- MnFe2O4 (spinel): Curie temperature (experimental) 560 K